Values from experiment

By experiment, one obtains for Al (heading says room temperature, text says near 0 C) a resistivity of 2.5 μΩ cm.

Measurements on Ce (273 K) yield a resistivity of 73 μΩ cm.

By experiment, one obtains for ZrC (Fm-3m, NaCl type (B1), 298 K) a resistivity of 64 μΩ cm.

By experiment, one obtains for C8H2SO4 (conductivity, stage 1, in the basal plane, 300 K) a resistivity of 6.25 μΩ cm.

Measurements on Cu (film, fcc, actual value of production-line electrode film) yield a resistivity of 2.3 μΩ cm.

Measurements on Sn (along c, 298 K) yield a resistivity of 13.1 μΩ cm.

Measurements on Mg (electrical conductivity, 298 K) yield a resistivity of 4.46 μΩ cm.

Measurements on Cu0.9Ni0.1 (strained or annealed, 295 K) yield a resistivity of 14.7 μΩ cm.

By experiment, one obtains for Hg (solid, 200 K) a resistivity of 18.08 μΩ cm.

By experiment, one obtains for Pu (Im-3m, epsilon, bcc, high-temperature phase, not at room temperature) a resistivity of 114 μΩ cm.

Measurements on Y (ideal, residual resistivity subtracted, 295 K) yield a resistivity of 58.5 μΩ cm.

By experiment, one obtains for Ru (273 K) a resistivity of 7.16 μΩ cm.

Measurements on Lu (along c, 298 K) yield a resistivity of 34 μΩ cm.

By experiment, one obtains for Cu0.1403Au0.8597 (300 K) a resistivity of 7.46 μΩ cm.

Measurements on TaN (conductivity, 298 K) yield a resistivity of 135 μΩ cm.

By experiment, one obtains for Cu0.8856Mn0.1084Ge0.006 (9.5 wt% Mn, 0.7 wt% Ge, balance Cu) a resistivity of 37 μΩ cm.

By experiment, one obtains for Mo2B5 (hexagonal) a resistivity of 25 μΩ cm.

Measurements on Fe0.909Si0.091 (composition converted from wt% Si) yield a resistivity of 60 μΩ cm.

Measurements on Mg (293 K) yield a resistivity of 4.29 μΩ cm.

Measurements on Fe (approximate, 293 K) yield a resistivity of 10 μΩ cm.

By experiment, one obtains for Ca12Al14O32 (C12A7 electride, conductivity, fully electron-doped metallic electride, approximate, 298 K) a resistivity of 666.7 μΩ cm.

Measurements on Mo2C (β, hexagonal) yield a resistivity of 71 μΩ cm.

By experiment, one obtains for Cu0.8536Zn0.1464 (400 K) a resistivity of 5.44 μΩ cm.

By experiment, one obtains for ZrSi (293 K) a resistivity of 49.4 μΩ cm.